Reported measurements

| formula | refractive index, measured |
|---|---|
| NaF (at 589 nm, villiaumite) | 1.3258 |
| MnAlCl5 (at 589 nm, least principal value) | 1.73 |
| CdS (at 1150 nm, hexagonal, point group 6mm, in the basal plane) | 2.32 |
| Al7(BO3)(SiO4)3O3 (at 589 nm, dumortierite, natural red-brown gem, least principal value) | 1.686 |
| NH4NO3 (Pmmn, at 588 nm, orthorhombic, stable -18 to 32 C, middle principal value) | 1.611 |
| CaP2O6 (at 589 nm, biaxial form, middle principal value) | 1.591 |
| NH4ClO4 (at 656 nm, orthorhombic, greatest principal value) | 1.4859 |
| ZnS (P63mc, wurtzite) | 2.4 |
| RbH2PO4 (at 650 nm, in the basal plane) | 1.5046 |
| NaMg3Al6(OH)4B3O9Si6O18 (at 589 nm, tourmaline, along c) | 1.628 |
| Bi12TiO20 (at 630 nm, sillenite) | 2.56 |
| C (diamond, within 550-650 nm) | 2.42 |
| SiO2 (amorphous, at 587.6 nm, synthetic fused silica, Corning 7980) | 1.4585 |
| Na2HPO4(H2O)7 (at 589 nm, monoclinic, greatest principal value) | 1.4525 |
| MgSiO3 (at 589 nm, enstatite, trace Fe, middle principal value) | 1.659 |
| AlO(OH) (at 589 nm, diaspore, natural, about 1.6% SiO2 and 1.4% Fe2O3, greatest principal value) | 1.75 |
| Ca(IO3)2 (P21/c, at 589 nm, lautarite, middle principal value) | 1.84 |
| Na2Cr2O7(H2O)2 (at 589 nm, middle principal value, 298 K) | 1.699 |
| Ca4La(PO4)3O (P63/m, Nd-doped laser crystal, along c) | 1.69 |
| Ga2O3 (C2/m, at 310 nm, β, approximate, anisotropy very small) | 2.1 |
| CaF2 (Fm-3m, at 200 nm, fluorite, 300 K) | 1.495 |
| Al(OH)3 (P21/c, at 589 nm, gibbsite, greatest principal value) | 1.589 |
| CaTiSiO5 (at 589 nm, titanite, least principal value) | 1.9 |
| LaF3 (at 589 nm, along c) | 1.597 |
| CdS (hexagonal) | 2.5 |
| Ca2Mn3(PO4)3O2(H2O)3 (P21/c, at 589 nm, pararobertsite, middle principal value) | 1.81 |
| Li2SO4(H2O) (at 587.6 nm, middle principal value, 298 K) | 1.4766 |
| Pb2CO3Cl2 (at 589 nm, phosgenite, single listed index) | 2.12 |
| KMgSO4Cl(H2O)3 (at 589 nm, middle principal value) | 1.505 |
| KH2AsO4 (I-42d, at 589 nm, tetragonal, in the basal plane) | 1.5674 |
| Zn2Cu(AsO4)2 (P-1, at 589 nm, stranskiite, middle principal value) | 1.842 |
| CaTiO3 (Pnma, at 589 nm, perovskite, mean index, natural mineral) | 2.34 |